{"formula": "KAl2(AlSi3O10)(OH)2 (at 548.7 nm, muscovite, slow ray, 48.68 um thick sheet)", "source": "experimental", "refractive index": 1.601}
{"formula": "CaSO4(H2O)2 (at 671 nm, gypsum, greatest principal value, 378 K)", "source": "experimental", "refractive index": 1.5243}
{"formula": "AgGaS2 (tetragonal, along c, 293 K)", "source": "experimental", "refractive index": 2.4012}
{"formula": "Al2O3 (film, at 193 nm, ion beam sputtered, packing density 1.0)", "source": "experimental", "refractive index": 1.86}
{"formula": "Ca0.6Fe1.4Si2O6 (at 589 nm, clinopyroxene, least principal value)", "source": "experimental", "refractive index": 1.743}
{"formula": "MgF2 (at 4000 nm, Irtran-1 optical material, 298 K)", "source": "experimental", "refractive index": 1.35}
{"formula": "C0.69H0.31 (amorphous, film, a-C:H, from cyclohexane, 400 V bias)", "source": "experimental", "refractive index": 2.02}
{"formula": "Cu(OH)IO3 (at 589 nm, least principal value)", "source": "experimental", "refractive index": 1.775}
{"formula": "GaN (P63mc, at 1240 nm, wurtzite)", "source": "experimental", "refractive index": 2.33}
{"formula": "RbMnCl3 (P63/mmc, at 629 nm, hexagonal, along c)", "source": "experimental", "refractive index": 1.7014}
{"formula": "Na4Fe2(SO4)4(OH)2(H2O)3 (at 589 nm, metasideronatrite, middle principal value)", "source": "experimental", "refractive index": 1.575}
{"formula": "Al2Si2O5(OH)4 (powder, kaolin, filler-grade mineral, direction-averaged)", "source": "experimental", "refractive index": 1.56}
{"formula": "Cr (at 564 nm)", "source": "experimental", "refractive index": 3.215}
{"formula": "SiO2 (amorphous, silica glass, fibre)", "source": "experimental", "refractive index": 1.459}
{"formula": "ZnCO3 (R-3c, at 589 nm, smithsonite, greatest principal value)", "source": "experimental", "refractive index": 1.85}
{"formula": "LiH2PO3 (at 1060 nm, least principal value)", "source": "experimental", "refractive index": 1.555}